Measured properties

- RbCdF3 (Pm-3m, cubic perovskite, Hill average of single-crystal elastic constants, 298 K): Poisson's ratio (measured) 0.32
- B4C (ceramic, hot pressed, 99.5% dense): Poisson's ratio (measured) 0.15
- Si3N4 (ceramic, hot-pressed): Poisson's ratio (measured) 0.24
- Fe (polycrystal, soft): Poisson's ratio (measured) 0.29
- CsBr (polycrystal, cubic, polycrystal average from single-crystal data, 293 K): Poisson's ratio (measured) 0.26
- Si3N4 (ceramic, hot-pressed): Poisson's ratio (measured) 0.27
- Ge ((111) face, in-plane ratio of (111) plane, from elastic compliances): Poisson's ratio (measured) 0.25
- Y3Fe5O12 (Ia-3d, garnet, cubic, Hill average of single-crystal constants, 293 K): Poisson's ratio (measured) 0.29
- La2Zr2O7 (Fd-3m, pyrochlore, 298 K): Poisson's ratio (measured) 0.27
- Ta (film, thin-film value used as simulation input): Poisson's ratio (measured) 0.34
- Au (cast): Poisson's ratio (measured) 0.42
- HfC (Fm-3m, B1 NaCl, 298 K): Poisson's ratio (measured) 0.18
- Fe (α, -S12/S11 from single-crystal elastic constants, along [100], 298 K): Poisson's ratio (measured) 0.36
- Ca (polycrystal, fcc): Poisson's ratio (measured) 0.31
- Mg (P63/mmc, hcp): Poisson's ratio (measured) 0.3
- Cu2O (Cu2O type, Hill average from single-crystal elastic constants, 293 K): Poisson's ratio (measured) 0.45
- Ca3TaGa3Si2O14 (langasite type, sigma12 component, along a, 290 K): Poisson's ratio (measured) 0.29
- Si3N4 (ceramic, commercial grade SN-220, porosity below 0.1%): Poisson's ratio (measured) 0.28
- InP (F-43m, zincblende, stress and strain within {111} plane; derived from measured elastic constants, 300 K): Poisson's ratio (measured) 0.37
- K0.5Rb0.5Cl (Fm-3m, rock salt, Hill average from single-crystal constants, 300 K): Poisson's ratio (measured) 0.29
- TiC0.96: Poisson's ratio (measured) 0.19
- MgO (ceramic, rough typical value): Poisson's ratio (measured) 0.17
- SrF2 (Fm-3m, fluorite, from stiffness constants, along [100]): Poisson's ratio (measured) 0.26
- ZnSe (F-43m, zinc blende): Poisson's ratio (measured) 0.28
- KMgF3 (Pm-3m, cubic perovskite, Hill average of single-crystal elastic constants, 298 K): Poisson's ratio (measured) 0.23
- MgAl2O4 (isotropic, derived from measured elastic moduli, 700 K): Poisson's ratio (measured) 0.28
- Mg (annealed, 298 K): Poisson's ratio (measured) 0.29
- Be (polycrystal, grade I-70H): Poisson's ratio (measured) 0.08
- W (isotropic-solid value): Poisson's ratio (measured) 0.28
- NaCl (Voigt average from experimental elastic constants): Poisson's ratio (measured) 0.24
- SiO2 (amorphous, film, thermal wet-grown oxide): Poisson's ratio (measured) 0.17
- AgBr (treated as isotropic solid): Poisson's ratio (measured) 0.4